- PbO (Pbcm, massicot, β): density (measured) 9520 kg/m³
- H2O (ice, 270 K): density (measured) 917.5 kg/m³
- Cu0.9426Mn0.0574 (293 K): density (measured) 8800 kg/m³
- Si3N4 (amorphous, 298 K): density (measured) 2900 kg/m³
- PbFe2(VO4OH)2 (P-1, mounanaite): density (measured) 4850 kg/m³
- Co3O4 (Fd-3m, spinel): density (measured) 6070 kg/m³
- ZrI4 (I4, β, tetragonal): density (measured) 4830 kg/m³
- NaCl (373 K): density (measured) 2170 kg/m³
- Ag2SiO3 (orthorhombic): density (measured) 6070 kg/m³
- As (grey, rhombohedral): density (measured) 5700 kg/m³
- Ba(ClO3)2(H2O) (293 K): density (measured) 3180 kg/m³
- Al23O27N5 (ceramic): density (measured) 3673 kg/m³